Reported measurements

formula	unit cell (measured)
InRhO3 (orthorhombic)	a = 5.301 Å, b = 5.435 Å, c = 7.586 Å
Ge3N4 (P63/m, β)	a = 8.028 Å, c = 3.077 Å
KH2PO4 (tetragonal, 298 K)	a = 7.452 Å, c = 6.974 Å
TaC0.99 (Fm-3m, B1)	a = 4.456 Å
Ba3NiTa2O9 (P-3m1, 1:2 ordered hexagonal perovskite)	a = 5.755 Å, c = 7.075 Å
CaAl3(PO4)2(OH)5(H2O) (crandallite, natural, Fairfield, Utah, 0.08% SrO)	a = 7.005 Å, c = 16.192 Å
NaCuSO4F (monoclinic)	a = 6.823 Å, b = 8.525 Å, c = 6.878 Å
Th3Si2 (tetragonal)	a = 7.841 Å, c = 4.166 Å
FeS2 (Pa-3, film, pyrite, nanocrystalline, sulfurized at 350 °C)	a = 5.409 Å
(NH4)3HP4O12(H2O)1	a = 11.144 Å, b = 11.322 Å, c = 10.514 Å
ErBa2Cu3O7 (powder, fully oxidised, oxygen content 7.00 ± 0.04, 298 K)	a = 3.816 Å, b = 3.88 Å, c = 11.672 Å
LaBi (Fm-3m, NaCl type)	a = 6.578 Å